Laboratory data

composition	heat of adsorption (measured) [kJ/mol]
Ag (dissociative adsorption, for O2)	175
Ni ((110) face, for H2)	90